SbSI (thermoabsorption) | lab-measured | smallest direct gap 2.0 eV
AlSb (F-43m, zincblende) | lab-measured | smallest direct gap 2.4 eV
Ca0.55Bi0.3MoO4 (ceramic, diffuse reflectance Tauc plot) | lab-measured | smallest direct gap 3.3 eV